Values from experiment

| compound | electron mass [m_e], measured |
|---|---|
| InP (F-43m, zinc blende, 300 K) | 0.077 |
| InSb (1.4e+15 carriers per cm³, band edge, n-type, 20 K) | 0.0138 |
| Ge (Fd-3m, diamond, longitudinal, 300 K) | 1.64 |
| CdSe (apparent mass, H parallel c, photon energy 73.4 meV, above LO phonon energy, transverse, 150 to 300 K) | 0.118 |
| HgTe0.1Se0.9 (F-43m, polycrystal, 4.9e+17 carriers per cm³, zincblende, 77 K) | 0.022 |
| Sn (1.1e+16 carriers per cm³, α, 1.2 K) | 0.024 |
| GaSb (Γ valley, 298 K) | 0.04 |
| Cd3As2 (amorphous, film, 6.5e+18 carriers per cm³, cyclotron mass, low temperature) | 0.095 |
| CdTe (weighted average over directions) | 0.11 |
| Ge (diamond structure, transverse) | 0.081 |
| SiC (P63mc, 6H, axially averaged analysis, along c) | 2 |
| PtSb2 (Pa-3, pyrite, conductivity mass, single valley, 50 to 100 K) | 0.35 |
| PbSe (band curvature, longitudinal, 298 K) | 0.085 |
| GaP (longitudinal) | 2 |
| CrSi2 (density-of-states) | 12 |
| InAs (low temperature) | 0.0239 |
| GaN (P63mc, wurtzite) | 0.23 |
| GaN (P63mc, wurtzite, 300 K) | 0.2 |
| InSb (F-43m, zincblende, density-of-states, 298 K) | 0.014 |
| ZnS (average weighted mass) | 0.3 |
| PbTe (Fm-3m, NaCl-type, longitudinal) | 0.185 |
| GaAs (F-43m, sphalerite, density-of-states, 300 K) | 0.063 |
| InSb (Γ conduction band minimum) | 0.013 |
| InSb (Gamma valley) | 0.015 |
| SiC (alpha, wurtzite, 300 K) | 0.6 |
| CaO (polaron, 700 to 800 K) | 0.68 |
| InSb (from bound carriers) | 0.0146 |
| Ge (Fd-3m, diamond, transverse, 300 K) | 0.08 |
| InP (band-edge, 290 K) | 0.0765 |
| SiC (P63mc, 4H, longitudinal) | 0.29 |
| PbSe (Fm-3m, NaCl type, longitudinal, 300 K) | 0.095 |
| Ga0.47In0.53As (lattice matched to InP) | 0.041 |